When Eu0.5Gd0.5Se (polycrystal) is measured, the magnetic order is ferromagnetic.

When ErRh4B4 (below the reentrant temperature where superconductivity disappears) is measured, the magnetic order is ferromagnetic.

When CePtGa (Pnma, TiNiSi type) is measured, the magnetic order is antiferromagnetic.

When La2CuO4 (ceramic, orthorhombically distorted K2NiF4 type, annealed in flowing oxygen, trace superconductivity) is measured, the magnetic order is antiferromagnetic.

When Ba2CoWO6 (B-site ordered perovskite) is measured, the magnetic order is antiferromagnetic.

Researchers measured UGa2 and found that its magnetic order is ferromagnetic.

Researchers measured UPd2Ga (Pnma, YPd2Si type) and found that its magnetic order is antiferromagnetic.

Researchers measured BaVS3 (stoichiometric) and found that its magnetic order is antiferromagnetic.

Researchers measured LaRh6B4 (hexagonal, itinerant electron) and found that its magnetic order is ferromagnetic.

When FeTe (nominal formula, Fe(1+delta)Te with small excess Fe) is measured, the magnetic order is antiferromagnetic.

When Zn0.975Co0.025O (film, PLD film on sapphire) is measured, the magnetic order is ferromagnetic.

When Fe68.5Ni31.5 (fcc) is measured, the magnetic order is ferromagnetic.